Measured properties

Measurements on BeO (ceramic, sintered, 3.5% porosity, 296 K) yield a thermal conductivity of 330 W/(m K).
Measurements on AlAs (F-43m, sphalerite, 300 K) yield a thermal conductivity of 84 W/(m K).
Measurements on Mg0.98Fe0.02SiO3 (polycrystal, enstatite, 298 K) yield a thermal conductivity of 4.3 W/(m K).
Measurements on Nb (as received, RRR about 166, 4.2 K) yield a thermal conductivity of 41 W/(m K).
By experiment, one obtains for Al (rounded guide value) a thermal conductivity of 220 W/(m K).
Measurements on BN (polycrystal, hexagonal, BN ceramic, perpendicular to base plane, along c) yield a thermal conductivity of 1.3 W/(m K).
By experiment, one obtains for Th (77 K) a thermal conductivity of 50 W/(m K).
Measurements on SiC (ceramic, typical structural ceramic, 298 K) yield a thermal conductivity of 63 W/(m K).